Reported measurements

formula	unit cell (measured)
Nd4Mg80Ni8 (I41/amd, Mg20NdNi2 type)	a = 11.274 Å, c = 15.917 Å
NiAs (P63/mmc, niccolite)	a = 3.609 Å, c = 5.019 Å
Ni3Sn4 (Ni3Sn4 type)	a = 12.45 Å
Ni2Ga3 (P-3m1, D5_13)	a = 4.05 Å, c = 4.89 Å
ThFe3 (hexagonal, hexagonal symmetry probable)	a = 5.22 Å, c = 24.96 Å
Ni2SiMo12O40(H2O)31 (Fd-3m, cubic, structure type B)	a = 23.05 Å
CsGa(H1.5AsO4)2(H2AsO4) (monoclinic)	a = 4.714 Å, b = 14.674 Å, c = 15.162 Å
PbBi2S4 (galenobismutite)	c = 4.081 Å
CaEr2S4 (MnY2S4 type)	a = 12.77 Å, b = 13.09 Å, c = 3.84 Å
Y1.5Gd1.5Fe5O12 (Ia-3d, powder, garnet)	a = 12.4 Å
H2O (P63/mmc, ice Ih, 253 K)	a = 4.53 Å, c = 7.41 Å
TlCr(SO4)2(H2O)12 (Pa-3, β-alum)	a = 12.24 Å
AlN (ceramic, after sintering at 5.0 GPa, 1700 C; residual compression)	a = 3.111 Å, c = 4.974 Å
AuCN (P6mm, hexagonal)	a = 3.395 Å, c = 5.08 Å
Rh2MnGe (Fm-3m, powder, L2_1 Heusler)	a = 6.04 Å
UTl3 (Pm-3m, AuCu3 type)	a = 4.688 Å